Laboratory data

Task: give the experimental result for Si (density-of-states, 300 K).
Answer: electron mass 1.062 m_e

Task: give the experimental result for Ge (Fd-3m, diamond, density-of-states).
Answer: electron mass 0.22 m_e